Values from experiment

[measured] HfO2 (amorphous, film): static permittivity = 16
[measured] Pb0.95Sr0.05Zr0.52Ti0.44Ni0.04O3 (ceramic): static permittivity = 1000